Reported measurements

| formula | vacancy migration energy [eV], measured |
|---|---|
| MgO (approximate; slower vacancy species, element not identified; under electron irradiation) | 1.9 |
| NaCl (cation vacancy, migration enthalpy, for Na) | 0.72 |
| Au (average of experimental values) | 0.95 |
| NaBr (cation vacancy, for Na) | 0.79 |
| NaN3 (for Na, 373 to 603 K) | 0.87 |
| LiF (Fm-3m, rocksalt, for Li) | 0.66 |
| Zn (P63/mmc, hcp, monovacancy) | 0.44 |
| NaBr (single vacancy mechanism, for Br) | 1.18 |
| KI (anion vacancy, for I) | 1.29 |
| Cu3Au (single vacancies, during long-range ordering) | 1 |
| W (Im-3m, bcc) | 1.93 |
| Fe (Im-3m, bcc, paramagnetic; diffusion activation energy minus positron vacancy formation energy) | 0.92 |
| Ni (single vacancy) | 1.25 |
| Cd (P63/mmc, hcp, self-diffusion activation energy minus vacancy formation energy) | 0.36 |
| NaCl (for Na, 523 to 1063 K) | 0.66 |
| KI (for K) | 0.6 |
| Cu (monovacancy, quenching and irradiation experiments) | 0.7 |
| AgCl (Fm-3m, rocksalt, Debye-Hückel corrected, for Ag) | 0.26 |
| Sn (single vacancy) | 0.68 |
| BaF2 (Fm-3m, fluorite, for F) | 0.62 |
| Ge | 0.3 |
| AgCl (for Ag) | 0.3 |
| CsCl (cation vacancy, for Cs) | 0.6 |
| NaCl (anion vacancy, sulphide-doped crystals, for Cl) | 1.24 |
| Si (depends on vacancy charge state; higher of two values, for Si) | 0.33 |
| W (bcc) | 1.78 |
| Cu | 0.72 |
| Mg | 0.5 |
| Au (single vacancy, best value from quenching-recovery studies) | 0.9 |
| RbCl (for Cl) | 0.72 |
| CoO (cation vacancy, activation enthalpy, high-temperature equilibrium data, for Co) | 1.4 |
| KBr (anion vacancy, for Br) | 0.9 |